Researchers measured Sn (β, 99.8% purity, annealed 1 h at 190 C) and found that its microindentation hardness is 7.2 kgf/mm².
When CuAl2 (θ, body-centred tetragonal, approximate value) is measured, the microindentation hardness is 450 kgf/mm².